Measured properties

- Bi (rhombohedral, 298 K): resistivity (experimental) 119 μΩ cm
- Ba (solid at melting point, 1002 K): resistivity (experimental) 276 μΩ cm
- Mn2Al3 (printed as conductivity, 298 K): resistivity (experimental) 500 μΩ cm
- Ba3FeN3 (approximate value, bad metal, 300 K): resistivity (experimental) 10000 μΩ cm